Measured properties

Q: What unit cell has been measured for NaAlP2O7 (NaFeP2O7 (II) type)?
A: a = 7.201 Å, b = 7.7 Å, c = 9.317 Å.

Task: give the experimental result for SnBr4 (monoclinic, 293 K).
Answer: unit cell a = 10.59 Å, b = 7.1 Å, c = 10.66 Å

Q: What unit cell has been measured for Si (298 K)?
A: a = 5.42 Å.

Task: give the experimental result for Mn16(AsO2OH)3Si12O30(OH)14 (schallerite).
Answer: unit cell a = 13.4 Å, c = 14.28 Å

Q: What unit cell has been measured for NpTe2 (P4/nmm, ZrSiS type)?
A: a = 4.424 Å, c = 9.004 Å.

Q: What unit cell has been measured for Nb0.32Re0.68 (I-43m, α-Mn type (χ phase))?
A: a = 9.73 Å.

Q: What unit cell has been measured for La0.5Ca0.5MnO3 (powder, orthorhombic perovskite, nominal composition, 298 K)?
A: a = 5.418 Å, b = 7.639 Å, c = 5.423 Å.

Q: What unit cell has been measured for Ag2HgI4 (F-43m, α, 339 K)?
A: a = 6.35 Å.

Task: give the experimental result for Cs2GeF6 (Fm-3m, K2PtCl6 type).
Answer: unit cell a = 8.99 Å

Task: give the experimental result for Ba(Ca0.5Re0.5)O3 (perovskite, (NH4)3FeF6 type).
Answer: unit cell a = 8.356 Å

Q: What unit cell has been measured for CdS (single lattice constant listed, cubic cell)?
A: a = 5.802 Å.

Task: give the experimental result for Pb3(PO4)2 (monoclinic, room-temperature form, 298 K).
Answer: unit cell a = 13.808 Å, b = 5.688 Å, c = 9.432 Å

Task: give the experimental result for Na2Sr3Zr(CO3)6(H2O)3 (weloganite).
Answer: unit cell a = 8.988 Å, b = 8.988 Å, c = 6.73 Å

Task: give the experimental result for EuOBr (P4/nmm, PbFCl type).
Answer: unit cell a = 3.924 Å

Task: give the experimental result for Ru2Zr (P63/mmc, MgZn2 type (C14)).
Answer: unit cell a = 5.13 Å, c = 8.49 Å

Q: What unit cell has been measured for Ti6Ni16Si7 (Fm-3m, Th6Mn23 type (G phase))?
A: a = 11.198 Å.

Task: give the experimental result for GdFeO3 (distorted perovskite).
Answer: unit cell a = 5.346 Å, b = 5.616 Å, c = 7.668 Å

Task: give the experimental result for SrH2 (orthorhombic).
Answer: unit cell a = 7.358 Å, b = 6.377 Å, c = 3.882 Å

Task: give the experimental result for Mo5Si3 (P63/mcm, D8_8).
Answer: unit cell a = 7.28 Å, c = 5.002 Å

Q: What unit cell has been measured for Ba0.89Ir4P12 (Im-3, filled skutterudite)?
A: a = 8.107 Å.

Task: give the experimental result for FeNb3Se10.
Answer: unit cell b = 3.478 Å

Task: give the experimental result for Mn0.78Fe2.22O4 (Fd-3m, spinel, 1523 K).
Answer: unit cell a = 8.601 Å

Task: give the experimental result for CaMn7O12 (R-3, powder, rhombohedral, perovskite-like).
Answer: unit cell a = 10.442 Å, c = 6.343 Å

Q: What unit cell has been measured for Ca3Ru2O7 (orthorhombic, 298 K)?
A: a = 5.372 Å, b = 5.53 Å, c = 19.572 Å.

Task: give the experimental result for C (R-3m, graphite 3R).
Answer: unit cell a = 2.46 Å, c = 10.03 Å

Q: What unit cell has been measured for Pb5(AsO3)3Cl (P63, finnemanite)?
A: a = 10.23 Å, c = 7 Å.

Q: What unit cell has been measured for NaBeBP2O8(H2O)0.33 (cubic)?
A: a = 12.413 Å.

Task: give the experimental result for SiO2 (tridymite (orthorhombic P212121), between 100 and 200 C).
Answer: unit cell b = 5.02 Å, c = 8.15 Å

Task: give the experimental result for Gd(Fe0.50Al0.50)12 (I4/mmm, ThMn12 type).
Answer: unit cell a = 8.64 Å, c = 5 Å

Task: give the experimental result for In53Pd33Tb14 (Im-3, 1/1 approximant, Tsai-type).
Answer: unit cell a = 15.06 Å

Q: What unit cell has been measured for NaNdF4 (P-6, hexagonal, low-temperature)?
A: a = 6.1 Å, c = 3.711 Å.

Q: What unit cell has been measured for TlNO3 (orthorhombic)?
A: a = 6.287 Å, b = 12.31 Å, c = 8.001 Å.